Experimental results

As measured, KFeP2O7 (NaFeP2O7 (I) type) is found to have a monoclinic angle β of 106.5 °. As measured, Ba4LaGe3SbSe13 (monoclinic) is found to have a monoclinic angle β of 103.46 °. As measured, Ca2ZnGe1.25Si0.75O7 (P21/n setting) is found to have a monoclinic angle β of 114.03 °. As measured, MnWO4 (wolframite, 298 K) is found to have a monoclinic angle β of 91.18 °. As measured, K0.25V2O5 (β-Na0.33V2O5 type) is found to have a monoclinic angle β of 109.55 °. As measured, U8O19 (δ-U3O7, monoclinic) is found to have a monoclinic angle β of 90.29 °. As measured, NH4Al(BP2O8(OH)) (monoclinic) is found to have a monoclinic angle β of 103.67 °. Na2CO3 (γ, incommensurately modulated, basic cell, 295 K) was studied experimentally, and its monoclinic angle β equals 101.35 °. As measured, K3Fe(CN)6 (monoclinic) is found to have a monoclinic angle β of 90.11 °. As measured, Pr3Cl(SiS4)2 is found to have a monoclinic angle β of 97.4 °. W18O49 (monoclinic) was studied experimentally, and its monoclinic angle β equals 115.2 °. TaFeTe4 (α, before annealing) was studied experimentally, and its monoclinic angle β equals 110.59 °. VO2 (VO2(B)) was studied experimentally, and its monoclinic angle β equals 106.6 °. As measured, Ni3.4Sn4 (powder, 7 nm crystallites in ball-milled composite with carbon-coated Si) is found to have a monoclinic angle β of 104.31 °. Tl5Cu14Se10 was studied experimentally, and its monoclinic angle β equals 116.09 °. As measured, CrCl3 (monoclinic, A2/m setting) is found to have a monoclinic angle β of 108.64 °. As measured, Cu2Se (α, pseudo-monoclinic cell, structure disputed) is found to have a monoclinic angle β of 120 °. EuI2 (monoclinic) was studied experimentally, and its monoclinic angle β equals 98 °. OsO4 (I12/a1 setting, transformed from C2/c) was studied experimentally, and its monoclinic angle β equals 117.9 °. As measured, CaB6O8(OH)4(H2O)3 (gowerite) is found to have a monoclinic angle β of 121.62 °. NaFe(SO4)2(H2O)6 (amarillite) was studied experimentally, and its monoclinic angle β equals 95.48 °. As measured, LiAlH4 (monoclinic) is found to have a monoclinic angle β of 111.3 °. Cr2Se3 (powder, M (monoclinic, I2/m), I2/m setting) was studied experimentally, and its monoclinic angle β equals 90.77 °. As measured, Na2Si2O5 (natrosilite (β), natural) is found to have a monoclinic angle β of 104.23 °.